## Nd0.06Gd1.94(MoO4)3
Measured results
ferroelectric Curie temperature: 432 K

## BaTiO3 (ceramic)
Measured results
ferroelectric Curie temperature: 385 K

## CaMn7O12
Measured results
ferroelectric Curie temperature: 90 K

## SbNbO4 (stibiotantalite)
Measured results
ferroelectric Curie temperature: 680 K